Reported measurements

Experiments find that VC (fcc) has a resistivity of 60 μΩ cm.

Experiments find that Pd0.827Cr0.173 (electrical conductivity, 1273 K) has a resistivity of 111 μΩ cm.

Experiments find that GdB4 (ceramic, sintered, corrected for 22-30% porosity, 298 K) has a resistivity of 31.1 μΩ cm.

Experiment gives Zn (P63/mmc, polycrystal, hcp, 295 K) a resistivity of 5.95 μΩ cm.

Experiments find that Cu (polycrystal, 573.2 K) has a resistivity of 3.6 μΩ cm.

Experiment gives Mo (2895 K) a resistivity of 81.4 μΩ cm.

Experiment gives Fe (α, 300 K) a resistivity of 9.7 μΩ cm.

Experiment gives Cu (conductor copper, soft, 293 K) a resistivity of 1.754 μΩ cm.

Experiment gives Ag (dc electrical conductivity) a resistivity of 1.63 μΩ cm.

Experiments find that Pd (conductivity, very pure, 467.4 K) has a resistivity of 17 μΩ cm.

Experiments find that Hf (electrical conductivity, 298 K) has a resistivity of 35.7 μΩ cm.

Experiment gives Nb2AlC (300 K) a resistivity of 29 μΩ cm.

Experiment gives Ag (polycrystal, 100 K) a resistivity of 0.418 μΩ cm.

Experiments find that W (Im-3m, bcc, 295 K) has a resistivity of 5.32 μΩ cm.

Experiment gives Ag0.7978Pd0.2022 (300 K) a resistivity of 10.17 μΩ cm.

Experiment gives Mo (bulk) a resistivity of 5.33 μΩ cm.

Experiment gives Cu0.664Zn0.336 (brass, composition taken as weight percent, 273 K) a resistivity of 6.29 μΩ cm.

Experiments find that Cu0.715Pd0.285 (300 K) has a resistivity of 21.92 μΩ cm.

Experiment gives Fe (solid at melting point, 1808 K) a resistivity of 127.5 μΩ cm.

Experiments find that Al (conductivity, 99% pure, 464.7 K) has a resistivity of 4.63 μΩ cm.

Experiments find that Pt (273 K) has a resistivity of 9.82 μΩ cm.

Experiments find that Pb0.95Bi0.05 (annealed, 5 wt% Bi, 273 K) has a resistivity of 24.16 μΩ cm.

Experiment gives Eu a resistivity of 89.3 μΩ cm.

Experiments find that Pt0.552Rh0.448 (30 wt% Rh) has a resistivity of 19 μΩ cm.